Experimental results

Al (polycrystal, pressureless-sintered powder layer) was studied experimentally, and its Vickers hardness equals 29.6 kgf/mm².
As measured, TiB2 (P6/mmm, AlB2 type, 50 g load) is found to have a Vickers hardness of 3400 kgf/mm².
Al2O3 (ceramic, 2 kgf load, 98.6% alumina, sintered, density 3.89 g/cm3) was studied experimentally, and its Vickers hardness equals 1737 kgf/mm².
Al2O3 (film, α, CVD coating on cemented carbide tool) was studied experimentally, and its Vickers hardness equals 3100 kgf/mm².
VC (Fm-3m, NaCl type) was studied experimentally, and its Vickers hardness equals 2800 kgf/mm².
MgAl2O4 (ceramic, spinel, HV0.1 load, dense) was studied experimentally, and its Vickers hardness equals 1500 kgf/mm².
ZrB2 (50 g load) was studied experimentally, and its Vickers hardness equals 2200 kgf/mm².
Ag (fcc, 298 K) was studied experimentally, and its Vickers hardness equals 25 kgf/mm².
As measured, Pb (Fm-3m, fcc) is found to have a Vickers hardness of 3.9 kgf/mm².
As measured, FeAsS (arsenopyrite, natural, porphyroblasts in rock) is found to have a Vickers hardness of 1200 kgf/mm².
As measured, C (Fd-3m, polycrystal, diamond, HV30) is found to have a Vickers hardness of 8000 kgf/mm².
NbSi2 (P6222, CrSi2 type (C40)) was studied experimentally, and its Vickers hardness equals 1050 kgf/mm².
SiO2 (quartz, approximate) was studied experimentally, and its Vickers hardness equals 1000 kgf/mm².
Ti (P63/mmc, alpha (hcp), 99.99% purity, annealed at 670 C) was studied experimentally, and its Vickers hardness equals 67 kgf/mm².
As measured, NbB2 (microhardness, load-dependent, approximate guide value) is found to have a Vickers hardness of 2590 kgf/mm².
As measured, Gd2O3 is found to have a Vickers hardness of 480 kgf/mm².
As measured, Si3N4 (ceramic, 100% dense, sintered 1850 C for 6 h, probably with Y2O3-Al2O3 sintering aids) is found to have a Vickers hardness of 1850 kgf/mm².
Pt5Se4 (P21/c, luberoite, 15 g load) was studied experimentally, and its Vickers hardness equals 461 kgf/mm².
ZrO2 (ceramic, sintered) was studied experimentally, and its Vickers hardness equals 1200 kgf/mm².
As measured, VC is found to have a Vickers hardness of 2842 kgf/mm².
As measured, Ni0.793W0.207 (polycrystal, fcc, nanocrystalline electrodeposit, annealed, grain size about 9 nm, maximum value, 298 K) is found to have a Vickers hardness of 950 kgf/mm².
WC (microhardness) was studied experimentally, and its Vickers hardness equals 1800 kgf/mm².
As measured, Cu (polycrystal, soft electrolytic copper) is found to have a Vickers hardness of 35 kgf/mm².
WC (298 K) was studied experimentally, and its Vickers hardness equals 2100 kgf/mm².